Reported measurements

In the laboratory, MgCO3 (hexagonal) shows a density of 3.01 g/cm³.

According to lab measurements, Mg (hcp, 273 K) has a density of 1.75 g/cm³.

In the laboratory, Bi2Te3 (solid at its melting point) shows a density of 7.5 g/cm³.

According to lab measurements, BaMnSnS4 (orthorhombic, X-ray density) has a density of 3.81 g/cm³.

In the laboratory, CaF2 shows a density of 3.211 g/cm³.

In the laboratory, RbIBr2 shows a density of 3.84 g/cm³.

According to lab measurements, Ga (orthorhombic, 298 K) has a density of 5.906 g/cm³.

According to lab measurements, KAlSi3O8 (feldspar) has a density of 2.5 g/cm³.

According to lab measurements, Ni (whisker) has a density of 8.97 g/cm³.

In the laboratory, HgCrO4 (P21/c) shows a density of 6.14 g/cm³.

In the laboratory, Y4Al2O9 (ceramic, 99.5% dense, spark plasma sintered at 1800 C) shows a density of 4.497 g/cm³.

In the laboratory, KGaGe1.37Sn0.63Se6 (X-ray density) shows a density of 4.413 g/cm³.

According to lab measurements, Mo2B5 (X-ray density from lattice constants) has a density of 7.48 g/cm³.

According to lab measurements, Pu (β, body-centered monoclinic, 463 K) has a density of 17.7 g/cm³.

In the laboratory, K2SiF6 (Fm-3m, hieratite, calculated from unit cell) shows a density of 2.668 g/cm³.

In the laboratory, Ta3Ge (I-4, powder, Fe3P type, X-ray density) shows a density of 14.83 g/cm³.